Values from experiment

composition & method & Vickers hardness [kgf/mm²] \\
\hline
Cr3C2 (orthorhombic) & experiment & 1400 \\
ZrO2 (polycrystal, arc-melted, 50 g load) & experiment & 739 \\
Cr23C6 & experiment & 791 \\
Al2O3 & experiment & 2800 \\
V4C3 (cubic) & experiment & 2000 \\
Cu0.77Ni0.23 (polycrystal, cube-textured tape annealed at 1000 C, HV0.2) & experiment & 56.4 \\
Pt0.826Rh0.174 (polycrystal, nominal 10 wt% Rh, 298 K) & experiment & 90 \\
Cr2O3 (trigonal, approximate, inclusion in steel) & experiment & 1500 \\
Pb (polycrystal, commercial purity) & experiment & 4 \\
NbC (microhardness, load-dependent, approximate guide value) & experiment & 2400 \\
ZrSi2 (HV 0.10 (100 gf load)) & experiment & 1025 \\
UB4 (P4/mbm, ThB4 type) & experiment & 2500 \\
Tb (α, as cast) & experiment & 88 \\
Pt0.678Rh0.322 (annealed) & experiment & 90 \\
Sn (high purity) & experiment & 9 \\
AlN (ceramic, 500 g load, commercial sintered grade) & experiment & 1000 \\
Ni (film, jet-electrodeposited coating on copper, before heat treatment) & experiment & 350 \\
Mg87.5Ca5Ni7.5 (amorphous, rapidly quenched ribbon) & experiment & 176 \\
Ca10(PO4)6(OH)2 (ceramic, apatite, sintered, >99.2%) & experiment & 600 \\
BN (P63mc, ceramic, wurtzite, 500 g load, sintered compact about 95% dense) & experiment & 2500 \\
WC (ceramic, microhardness, sintered without binder) & experiment & 2200 \\
Ca & experiment & 17 \\
K2SO4 ((100) face) & experiment & 95 \\
Ni3B (load 0.05 kgf, 1064 K) & experiment & 306 \\